Reported measurements

formula	Néel temperature (experimental) [K]
LaMnO3	140
Lu0.5Er0.5	49.2
HoPO4 (I41/amd, zircon type)	1.4
TbB2C2 (tetragonal)	21.7
HoFeO3	639
Mn3.5Co0.5N (polycrystal, antiperovskite, transition from ferrimagnetic to noncollinear antiferromagnetic phase)	256
HoB2C2 (LaB2C2 type)	5.9
(Na0.1Li0.9)2IrO3	7
GdBa2Cu3O7 (from susceptibility peak in superconducting state, Gd ordering suggested)	2.3
Gd2B5 (P21/c, approximate, metallic Gd traces present)	50
Ho	132.1
KFeCl3 (three-dimensional ordering of chain compound)	16
CsCoBr3 (P63/mmc, upper transition TN1)	28.4
Dy0.75Ho0.25	167
FeGe (P213, cubic B20 (FeSi type), conical magnetic order)	275
KMn0.739Co0.261F3	100
Dy (P63/mmc, hcp, helimagnetic to paramagnetic)	178.5
Gd2O2S (hexagonal)	5.7
La2CuO4 (powder, orthorhombic distorted K2NiF4 type, approximate; highest among samples of slightly different oxygen content)	290
FeO	195
CeCoGe2.2Si0.8 (polycrystal, BaNiSn3 type)	4
Fe2O3 (amorphous, film, speromagnetic order, made by aerosol thermal decomposition)	80
FeO (f.c.c., weighted mean of several measurement methods)	185
FeSn2 (C16)	378